In the laboratory, AgI (iodyrite, hexagonal, 303 K) shows a density of 5.683 g/cm³. In the laboratory, HSO3NH2 shows a density of 2.13 g/cm³. In the laboratory, MgC2 (tetragonal, ThC2 type) shows a density of 2.07 g/cm³. According to lab measurements, BaTa2O6 (P6/mmm, hexagonal, experimental density) has a density of 7.65 g/cm³. According to lab measurements, Tl (293 K) has a density of 11.84 g/cm³. According to lab measurements, ZnS (sphalerite) has a density of 4.02 g/cm³. According to lab measurements, MnCO3 (R-3c, rhodochrosite, approximate specific gravity) has a density of 3.7 g/cm³. According to lab measurements, Ag0.943Au0.057 has a density of 11 g/cm³. In the laboratory, Li8ZrO6 shows a density of 2.99 g/cm³. According to lab measurements, H2O (ice, approximate, relative to water at 4 C) has a density of 0.9 g/cm³. According to lab measurements, Ag2S (high-argentite (I), cubic, 873 K) has a density of 6.68 g/cm³. In the laboratory, Rb2Hg3Sn2S8 (monoclinic, calculated from X-ray cell) shows a density of 4.77 g/cm³. According to lab measurements, Be2SiO4 (phenacite, theoretical density) has a density of 2.99 g/cm³. According to lab measurements, Na6Mg(SO4)4 (P21/c, vanthoffite) has a density of 2.694 g/cm³. According to lab measurements, TiSi2 (Cmcm, C49) has a density of 3.85 g/cm³. In the laboratory, LiAlSi2O6 (spodumene (alpha)) shows a density of 3.2 g/cm³.